Reported measurements

Experiment gives Si ((100) face, epitaxial, fully faceted, 7-fold type A {111} facets, with NiSi2) a Schottky barrier for electrons of 0.65 eV.
Experiments find that Si (n-type, typical value, with Au) has a Schottky barrier for electrons of 0.8 eV.